Experiments find that Eu3Ga5O12 (ceramic, at 14.6 GHz) has a static permittivity of 12.48.
Experiments find that Al1.52Y0.48O3 (film, at 10 kHz, solution-processed, annealed at 400 C, 298 K) has a static permittivity of 12.2.